Reported measurements

formula, source, melting point [K]
CdBr2, measured, 841
"O2 (γ, triple point)", measured, 54
Si, measured, 1690
Mg, measured, 932
Yb, measured, 1100
"Fe61Al39 (Pm-3m, B2)", measured, 1660
"MgF2 (polycrystal, hot-pressed)", measured, 1530
Tb (I), measured, 1630
Bi2Te3, measured, 861
Zn2TiO4 (cubic), measured, 1820
Bi2S3, measured, 1020
P (α), measured, 317
CuGaS2 (I-42d), measured, 1550
N2O (solid), measured, 182
Ta, measured, 3270
MgCl2(H2O)6, measured, 389